Ba8Pt4Sc3O17.5 (Pm-3m) was studied experimentally, and its unit cell equals a = 8.15 Å.
SrSO4 (cubic high-temperature form, high-temperature form) was studied experimentally, and its unit cell equals a = 7.15 Å.
MgTiO3 (R-3, geikielite, ilmenite type, 299 K) was studied experimentally, and its unit cell equals a = 5.05 Å, c = 13.9 Å.
KGaSi3O8 (low microcline, 298 K) was studied experimentally, and its unit cell equals a = 8.66 Å, b = 13.05 Å, c = 7.27 Å.